Reported measurements

Q: What effective paramagnetic moment has been measured for PuPt3 (Pm-3m, AuCu3 type, for Pu)?
A: 1.3 μB.